Measured properties

Researchers measured Zr4Ru2N (Fd-3m, eta (filled Ti2Ni type)) and found that its unit cell is a = 12.3 Å.
Researchers measured Cu3AsSe4 (F-43m, high-temperature phase) and found that its unit cell is a = 5.535 Å.
When ScN (Fm-3m, rocksalt) is measured, the unit cell is a = 4.502 Å.
When MnGeO3 (R-3, ilmenite, high-pressure phase) is measured, the unit cell is c = 14.331 Å.
When CaBr2 (C35) is measured, the unit cell is a = 6.55 Å, b = 6.88 Å, c = 4.34 Å.
When CaF2 (fcc, 298 K) is measured, the unit cell is a = 5.464 Å.
Researchers measured Cu12Sb4S13 (tetrahedrite) and found that its unit cell is a = 10.327 Å.
Researchers measured SO3 (β) and found that its unit cell is a = 6.2 Å, b = 4.06 Å, c = 9.31 Å.
When Ti0.097Au0.903 (Fm-3m, fcc) is measured, the unit cell is a = 4.068 Å.
Researchers measured EuTe (normal pressure) and found that its unit cell is a = 6.59 Å.
Researchers measured KInSnS4 (polycrystal, hexagonal) and found that its unit cell is a = 3.72 Å.
When Yb3O4Br (orthorhombic) is measured, the unit cell is a = 11.507 Å, b = 11.406 Å, c = 4.01 Å.
Researchers measured SrWO4 (I41/a, scheelite) and found that its unit cell is a = 5.416 Å, c = 11.95 Å.
Researchers measured Pr3Ga5SiO14 (P321, Ca3Ga2Ge4O14 type) and found that its unit cell is a = 8.094 Å, c = 5.072 Å.
When Sr3(PO4)2 (R-3m, palmierite) is measured, the unit cell is a = 5.388 Å, c = 19.786 Å.
When CuO (powder, PEG-assisted synthesis, calcined at 400 °C, 51 nm crystallites) is measured, the unit cell is a = 4.684 Å, b = 3.427 Å, c = 5.117 Å.